TlV(SO4)2(H2O)12 (cubic alum, medium red light) was studied experimentally, and its refractive index equals 1.507.

Pb2ScTaO6 (at 590 nm, perovskite) was studied experimentally, and its refractive index equals 2.489.

As measured, CsI (at 420 nm, Na-activated scintillator) is found to have a refractive index of 1.84.

As measured, Si (film, at 600 nm, polycrystalline silicon) is found to have a refractive index of 4.1.

Zn2Pb4(SiO4)(Si2O7)(SO4) (P21, at 589 nm, queitite, middle principal value) was studied experimentally, and its refractive index equals 1.901.

As measured, K2Ca23Si12O48 (at 589 nm, probably hexagonal, in the basal plane) is found to have a refractive index of 1.695.

As measured, Ge (at photon energy near the band gap, 300 K) is found to have a refractive index of 4.

As measured, CaSO4 (at 589 nm, anhydrite, greatest principal value) is found to have a refractive index of 1.6104.

As measured, PbZr0.52Ti0.48O3 (film, polycrystalline sputtered film, nominal target composition) is found to have a refractive index of 2.36.

As measured, KCl (at 10600 nm, NaCl type) is found to have a refractive index of 1.45.

As measured, CaBa(CO3)2 (at 589 nm, alstonite, natural, 4.25 wt% SrO, greatest principal value) is found to have a refractive index of 1.672.

Si3N4 (amorphous, film, LPCVD, 4-8 at.% H) was studied experimentally, and its refractive index equals 2.01.

Ca8(B6O11)3Cl4(H2O)4 (at 589 nm, hilgardite, greatest principal value) was studied experimentally, and its refractive index equals 1.664.

CaF2 (polycrystal, pressed powder, visible to 10 um window range) was studied experimentally, and its refractive index equals 1.4.

As measured, NaBi(MoO4)2 (at 706.5 nm, scheelite type, in the basal plane) is found to have a refractive index of 2.29.

AlN (film, at 632.8 nm, as-deposited by reactive sputtering, microcrystalline, contains oxygen impurity) was studied experimentally, and its refractive index equals 1.98.